formula, source, thermal conductivity [W/(m K)]
HfN (300 K), experimental, 19
"SiC (ceramic, 293 to 693 K)", experimental, 42
"Ni (Fm-3m, fcc)", experimental, 92
"SiO2 (quartz, 298 K)", experimental, 7.5
"Cu0.854Zn0.146 (15 wt% Zn, 293 K)", experimental, 159
"Be (P63/mmc, polycrystal, hcp, 873 K)", experimental, 105
"NaCl (Fm-3m, polycrystal, halite, 0.5% porosity, 298 K)", experimental, 6.1
"TiN (cubic, 1173 K)", experimental, 27
"Tm (along c, 150 K)", experimental, 22
Cu (approximate), experimental, 380
Cu (293 K), experimental, 386
Al (compact piece), experimental, 237